Values from experiment

As measured, NaAlSi3O8 (albite) is found to have a longitudinal speed of sound of 6.52 km/s.
As measured, Cu is found to have a longitudinal speed of sound of 4.62 km/s.
Pb (solid, probably near melting point) was studied experimentally, and its longitudinal speed of sound equals 2.2 km/s.
As measured, MgO is found to have a longitudinal speed of sound of 9.57 km/s.